[experimental] CdS (P63mc, wurtzite, along c, 300 K): longitudinal speed of sound = 4.47 km/s
[experimental] Ni (isotropic solid, 293 K): longitudinal speed of sound = 5.63 km/s
[experimental] CaMg(CO3)2 (dolomite, isotropic polycrystal average): longitudinal speed of sound = 7.05 km/s
[experimental] Mo (cubic, 0 K): longitudinal speed of sound = 6.552 km/s
[experimental] Pb5(GeO4)(VO4)2 (hexagonal, along c, 293 K): longitudinal speed of sound = 3.45 km/s
[experimental] AlN (ceramic, typical polycrystalline ceramic, density 3.23 g/cm3): longitudinal speed of sound = 10.72 km/s
[experimental] BaO (along [110], 293 K): longitudinal speed of sound = 4.5326 km/s
[experimental] Mg (hcp): longitudinal speed of sound = 5.78 km/s